Reported measurements

formula & method & resistivity [μΩ cm] \\
\hline
Sc (α, along a, 298 K) & experiment & 70.9 \\
Ag (electrical conductivity, 273 K) & experiment & 1.52 \\